The valence and conduction bands of Na0.5Bi2.5Nb2O9 are separated by 3.46 eV. Na4MgGe2Se6 is a semiconductor with a band gap of 2.53 eV. Take the band gap of Na6Cd7S10 to be around 2.62 eV. NaMo6S8 has a band gap of 0 eV. It is a metal.